What is the band gap of Y₂Fe₁₄B? It has none, as it is a metal.

FeVO₄ exhibits a band gap of 2.1 eV.